Reported measurements

composition & method & superconducting temperature [K] \\
\hline
Bi2Sr2CuO6 (polycrystal, Bi2201, tunnelling sample) & experiment & 6.5 \\
TlSr2CaCu2O7 (ceramic, 1212, sintered) & experiment & 75 \\
AlMg0.0106 & experiment & 1.132 \\
Sr2RuO4 (approximate) & experiment & 1.4 \\
SnMo6S8 (Chevrel) & experiment & 12 \\
Cs0.3MoS2 (2H, onset) & experiment & 6.3 \\
LaO0.925F0.075FeAs (approximate, in 7.05 T field parallel to ab) & experiment & 18 \\
Ti0.9995Fe0.0005 (polycrystal, α, onset of transition, homogeneous solid solution) & experiment & 0.44 \\
Hg (solid, isotopic sample, average atomic mass 199.5 u) & experiment & 4.185 \\
InMo3Se3 & experiment & 3 \\
YFe4P12 (filled skutterdite) & experiment & 7 \\
CeCu2Si2 (I4/mmm, ThCr2Si2 type, approximate, sample dependent) & experiment & 0.5 \\
Ir2Y (Fd-3m, C15) & experiment & 1.09 \\
Tc & experiment & 7.73 \\
Y0.28Nd0.16Sm0.18Eu0.18Gd0.20Ba2Cu3O7 (oxygen deficient, O7-delta) & experiment & 93 \\
Bi2Sr2CaCu2O8 (polycrystal, 2212 layered perovskite, zero resistance, onset near 90 K, Sr-rich dominant phase) & experiment & 83 \\